Measurements on Si (diamond, donor, substitutional, approximate value, for As) yield a defect level below the conduction band of 50 meV.
Measurements on Si (--/- transition, for divacancy) yield a defect level below the conduction band of 246 meV.
By experiment, one obtains for CdS (donor, for Ga) a defect level below the conduction band of 33.1 meV.
By experiment, one obtains for Si (neutral donor, ionization energy, for Sb) a defect level below the conduction band of 42.51 meV.